Measured properties

Researchers measured Na0.48Bi0.48Ba0.04TiO3 (R3c, ceramic, rhombohedral perovskite) and found that its unit cell is a = 5.481 Å, c = 13.532 Å.
When TbRu3B2 (P6/mmm, hexagonal CeCo3B2 type) is measured, the unit cell is a = 5.485 Å.
When Ce0.9Sm0.1O2 (oxygen-deficient, O2-delta) is measured, the unit cell is a = 5.427 Å.
When U2AlCo2 (P4/mbm, U3Si2 type) is measured, the unit cell is a = 7.091 Å, c = 3.461 Å.
Researchers measured TiCr2 (Fd-3m, α, C15, MgCu2 type, Cr-rich side of homogeneity range) and found that its unit cell is a = 6.918 Å.
Researchers measured Fe60Al40 (Pm-3m, B2, annealed, ordered, 298 K) and found that its unit cell is a = 2.9 Å.
When CdTiO3 (orthorhombic perovskite, monoclinic pseudocell) is measured, the unit cell is a = 3.791 Å, b = 3.808 Å, c = 3.791 Å.
When Co (α (cubic)) is measured, the unit cell is a = 3.545 Å.
Researchers measured La2SnS5 (orthorhombic) and found that its unit cell is c = 3.96 Å.
Researchers measured InAsO4(H2O)2 (orthorhombic, axis setting with b < c < a) and found that its unit cell is a = 10.478 Å.
Researchers measured ThC (Fm-3m, rock salt) and found that its unit cell is a = 5.346 Å.
When LaSb (Fm-3m, NaCl type (B1)) is measured, the unit cell is a = 6.48 Å.